Measured properties

SO3 (ice-like) was studied experimentally, and its melting point equals 16.8 °C. Ca10(PO4)6(OH)2 was studied experimentally, and its melting point equals 1614 °C. Ta2Si was studied experimentally, and its melting point equals 2499 °C. As measured, Mg (cph) is found to have a melting point of 651 °C. As measured, Sb (hexagonal) is found to have a melting point of 630 °C. GeCl4 was studied experimentally, and its melting point equals -49.7 °C. TiB was studied experimentally, and its melting point equals 2200 °C. Li2ZrF6 (congruent) was studied experimentally, and its melting point equals 596 °C. Pu was studied experimentally, and its melting point equals 637 °C. As measured, KNO3 is found to have a melting point of 336 °C. As measured, HCN is found to have a melting point of -14.2 °C. Cl2O6 (solid) was studied experimentally, and its melting point equals 3.5 °C.